{"formula": "SiO2 (β-tridymite (intermediate form), form stable above 117 C)", "source": "experimental", "density [g/cm³]": 2.242}
{"formula": "Sc2(WO4)3", "source": "experimental", "density [g/cm³]": 4.49}
{"formula": "CuTb3SnSe7 (hexagonal, calculated from lattice parameters)", "source": "experimental", "density [g/cm³]": 7.0319}
{"formula": "Cu6As (algodonite)", "source": "experimental", "density [g/cm³]": 8.38}
{"formula": "MnCO3", "source": "experimental", "density [g/cm³]": 3.6}
{"formula": "BaF2 (cubic)", "source": "experimental", "density [g/cm³]": 4.89}
{"formula": "MgCl2 (chloromagnesite, 298 K)", "source": "experimental", "density [g/cm³]": 2.325}
{"formula": "Mn5Si4O10(OH)6 (bementite)", "source": "experimental", "density [g/cm³]": 2.98}
{"formula": "BaTiO3 (P4mm, tetragonal, 299 K)", "source": "experimental", "density [g/cm³]": 6.06}
{"formula": "Ag8GeS6 (Pna21, argyrodite)", "source": "experimental", "density [g/cm³]": 6.21}
{"formula": "CoAs3 (Im-3, skutterudite, natural mineral)", "source": "experimental", "density [g/cm³]": 6.5}
{"formula": "(CaO)2(Al2O3)(H2O)8 (α2)", "source": "experimental", "density [g/cm³]": 1.95}
{"formula": "Gd (P63/mmc, hcp)", "source": "experimental", "density [g/cm³]": 7.901}
{"formula": "Na4Mn14O27(H2O)9 (birnessite)", "source": "experimental", "density [g/cm³]": 3}
{"formula": "LiF (at 273 or 293 K)", "source": "experimental", "density [g/cm³]": 2.64}
{"formula": "Lu3Al5O12 (Ia-3d, garnet)", "source": "experimental", "density [g/cm³]": 6.67}
{"formula": "H3BO3 (sassolite)", "source": "experimental", "density [g/cm³]": 1.46}
{"formula": "Si3N4 (amorphous)", "source": "experimental", "density [g/cm³]": 3.1}
{"formula": "LiF", "source": "experimental", "density [g/cm³]": 2.63}
{"formula": "GaAs (solid at the melting point, listed beside melt)", "source": "experimental", "density [g/cm³]": 5.17}
{"formula": "SnO", "source": "experimental", "density [g/cm³]": 6.3}
{"formula": "CdTe", "source": "experimental", "density [g/cm³]": 5.849}
{"formula": "Na3PO4(MoO3)12", "source": "experimental", "density [g/cm³]": 2.83}
{"formula": "Ca2BeSi2O7 (gugiaite)", "source": "experimental", "density [g/cm³]": 3.03}
{"formula": "Na5B2P3O13", "source": "experimental", "density [g/cm³]": 2.68}
{"formula": "K2Cd3Te4 (orthorhombic, calculated from X-ray cell, 193 K)", "source": "experimental", "density [g/cm³]": 4.93}
{"formula": "CaSO4(H2O)2 (gypsum)", "source": "experimental", "density [g/cm³]": 2.4}
{"formula": "Li (initial density of shock-compression samples)", "source": "experimental", "density [g/cm³]": 0.53}
{"formula": "C (graphite, approximate, rounded value)", "source": "experimental", "density [g/cm³]": 2.25}
{"formula": "SrPbO3 (orthorhombic distorted perovskite)", "source": "experimental", "density [g/cm³]": 7.79}
{"formula": "Na2SbF5 (orthorhombic)", "source": "experimental", "density [g/cm³]": 3.541}
{"formula": "AlP (zincblende, 300 K)", "source": "experimental", "density [g/cm³]": 2.4}